Measured properties

compound, source, density [g/cm³]
"HFe3Al2(PO4)4F(H2O)18 (mcauslanite, triclinic, calculated from X-ray cell)", measured, 2.17